Measured properties

[experimental] TiB2 (polycrystal, purity > 98%, 296 K): density = 4.5 g/cm³
[experimental] Cu2As2O7(H2O)3 (triclinic): density = 3.7 g/cm³
[experimental] SrSO4 (celestite): density = 3.96 g/cm³
[experimental] WC (ceramic, hot-pressed, W2C second phase present): density = 15.6 g/cm³
[experimental] AgTe (empressite, 298 K): density = 7.51 g/cm³
[experimental] As (given as specific gravity): density = 5.727 g/cm³
[experimental] LiClO4 (given as specific gravity): density = 2.43 g/cm³
[experimental] Mg (P63/mmc, HCP, 298 K): density = 1.74 g/cm³
[experimental] Cu3FeS8 (fukuchilite, natural mineral, intergrown with pyrite and covellite): density = 4.86 g/cm³
[experimental] Sr(ClO3)2 (specific gravity): density = 3.152 g/cm³
[experimental] SiO2 (high cristobalite, cubic, 773 K): density = 2.2 g/cm³
[experimental] CaCO3 (Pnma, aragonite, typical average for mineral): density = 2.93 g/cm³
[experimental] TiB: density = 4.56 g/cm³
[experimental] Al2TiO5 (orthorhombic, theoretical density): density = 3.77 g/cm³
[experimental] NiFe2O4 (Fd-3m, spinel): density = 5.268 g/cm³
[experimental] InSb (zincblende, 300 K): density = 5.8 g/cm³
[experimental] CaSO4(H2O)2 (powder, gypsum, calculated from X-ray cell): density = 2.315 g/cm³
[experimental] MoB (293 K): density = 8.65 g/cm³
[experimental] Ni5TaB2: density = 10.5 g/cm³
[experimental] H2SeO4: density = 3 g/cm³
[experimental] Zn (673 K): density = 6.83 g/cm³
[experimental] Sr (fcc, marked uncertain, 298 K): density = 2.58 g/cm³
[experimental] Fe2O3 (hematite, specific gravity): density = 5.2 g/cm³
[experimental] B(OH)3 (sassolite, triclinic): density = 1.5172 g/cm³
[experimental] SiO2 (tridymite): density = 2.28 g/cm³
[experimental] Cu2S (P21/c, chalcocite, monoclinic, calculated from the unit cell): density = 5.77 g/cm³
[experimental] Mo (initial density of shock-test sample): density = 10.206 g/cm³
[experimental] Dy (hexagonal, 298 K): density = 8.56 g/cm³
[experimental] V3Ga2N (cubic, calculated from X-ray cell): density = 7.01 g/cm³
[experimental] BeO (300 K): density = 3.05 g/cm³
[experimental] SrSO4 (Pnma, celestite, specific gravity): density = 3.97 g/cm³
[experimental] ZrN (theoretical density): density = 7.32 g/cm³